| composition | Vickers hardness [kgf/mm²], lab-measured |
|---|---|
| Ca0.75Fe4Sb12 (Im-3, polycrystal, skutterudite, 1 N load, hand milled, 99% dense, 298 K) | 411 |
| Pu (polycrystal, alpha, approximate typical value, 298 K) | 290 |
| Ga25C60 (amorphous, film, 10 gf load, Ga-doped C60 film, composition from flux ratio) | 70 |
| Cu0.683Ni0.317 (polycrystal, annealed, typical value) | 80 |
| CaAl2Si2O8 (anorthite) | 850 |
| Zn (hcp) | 30 |
| FeO (673 K) | 248 |
| TiB2 (ceramic) | 2200 |
| Pb22Sb26S61 (launayite, 50 g load) | 179 |
| B4C | 4000 |
| Mo0.921Ta0.079 (77 K) | 472 |
| Zr50Cu50 (amorphous, metallic glass) | 580 |
| ZrO2 (ceramic) | 1700 |
| Ag (polycrystal, very pure, air annealed at 650 °C) | 27 |
| Mg (polycrystal, hot-extruded, 0.05% porosity) | 43 |
| Mg5Th (second-phase crystals in Mg alloy, 573 K) | 196 |
| WC (simple hexagonal) | 1730 |
| BiTe (wehrlite) | 81 |
| Pt (film, molten-salt electroplated, annealed at 800 C) | 48 |
| Al (microhardness, pure metal reference) | 23 |
| Fe (99.9% Armco iron, HV10) | 85 |
| SiC (F-43m, film, β, zincblende) | 2800 |
| Zr2(Fe0.75Ni0.25) (polycrystal, body-centred tetragonal Zr2Fe type, phase in electron-beam-heated diffusion layer, approximate composition) | 430 |
| Fe40Mn20Cr20Ni20 (alloy substrate beneath chromized layer) | 150 |
| NdTaO4 (M) | 641 |
| Al5.66Co18.87Cr18.87Fe18.87Mn18.87Ni18.87 (nominal composition) | 125 |
| SiO2 (quartz) | 1350 |
| FeO(OH) (goethite, microcrystalline) | 554 |
| Au (Fm-3m, fcc, annealed) | 30 |
| PuGa2 (P6/mmm, AlB2 type) | 370 |
| Ni (film, jet-electrodeposited coating on copper, before heat treatment) | 350 |
| Pt0.552Rh0.448 (30 wt% Rh, 293 K) | 125 |